Reported measurements

According to lab measurements, TiO (Fm-3m, B1, 298 K) has a density of 5 g/cm³.
In the laboratory, Tb shows a density of 8.2 g/cm³.
According to lab measurements, OsS2 (cubic) has a density of 9.5 g/cm³.
According to lab measurements, UO3 (α, hexagonal) has a density of 7.3 g/cm³.